composition & method & activation energy of diffusion [eV] \\
\hline
Pd (for Pd) & experiment & 2.758 \\